[experimental] (Pb0.855Nd0.11)(Ti0.94Mn0.02In0.04)O3 (ceramic, poled, 298 K): piezoelectric coefficient e31 = 2 C/m²
[experimental] Pb(Mg0.2167Nb0.4333Ti0.35)O3 (ceramic, poled, derived from measured d and compliances, 298 K): piezoelectric coefficient e31 = -5.14 C/m²
[experimental] AlN (film, effective thin-film coefficient e31,f, not bulk e31): piezoelectric coefficient e31 = -1 C/m²
[experimental] AlN (P63mc, film, wurtzite, epitaxial on sapphire): piezoelectric coefficient e31 = -0.58 C/m²
[experimental] ZnO (hexagonal): piezoelectric coefficient e31 = -0.61 C/m²
[experimental] Li2B4O7: piezoelectric coefficient e31 = 0.29 C/m²
[experimental] Ba0.917Ca0.083TiO3 (ceramic, poled, low signal, 298 K): piezoelectric coefficient e31 = -3.1 C/m²
[experimental] GaN: piezoelectric coefficient e31 = -0.36 C/m²
[experimental] AlN (film, effective thin-film e31,f, sputtered): piezoelectric coefficient e31 = -1.05 C/m²
[experimental] CdSe (P63mc, wurtzite): piezoelectric coefficient e31 = -0.13 C/m²
[experimental] Li2B4O7 (298 K): piezoelectric coefficient e31 = 0.23 C/m²
[experimental] (Pb(Zn0.3333Nb0.6667)O3)0.92(PbTiO3)0.08 (poled along pseudocubic [001]): piezoelectric coefficient e31 = -5.1 C/m²